Experimental results

[measured] KF (visible light, 298 K): refractive index = 1.4
[measured] SiC (at 589 nm, least principal value): refractive index = 2.6
[measured] KH2PO4 (at 1357.1 nm, in the basal plane, 297.85 K): refractive index = 1.5
[measured] CaMn(HAsO4)2(H2O)2 (P-1, at 589 nm, fluckite, greatest principal value): refractive index = 1.6
[measured] LiNbO3 (at 450 nm, along c): refractive index = 2.3
[measured] Al2O3 (film): refractive index = 1.7
[measured] Gd2(MoO4)3 (at 1064 nm, along b): refractive index = 1.8